Reported measurements

In the laboratory, Si (approximate, for vacancy-interstitial boron pair) shows a defect level below the conduction band of 0.4 eV.
In the laboratory, CdSe (deep donor, ionization of Cr2+, for Cr, 80 K) shows a defect level below the conduction band of 1.2 eV.
In the laboratory, Ge (acceptor, for Ag) shows a defect level below the conduction band of 0.29 eV.
According to lab measurements, Al0.37Ga0.63As (DX centre, donor, thermal binding energy, for Te) has a defect level below the conduction band of 0.1 eV.
According to lab measurements, SiC (P63mc, film, 6H, proposed assignment, n-type N-doped epilayer, irradiated, for C vacancy) has a defect level below the conduction band of 0.51 eV.
In the laboratory, Ge (donor, for Li) shows a defect level below the conduction band of 0.0095 eV.
In the laboratory, GaP (isoelectronic trap, on P site, for N) shows a defect level below the conduction band of 0.008 eV.
In the laboratory, Si (n-type, electron irradiated at 23 K, for vacancy-phosphorus pair, 21 K) shows a defect level below the conduction band of 0.43 eV.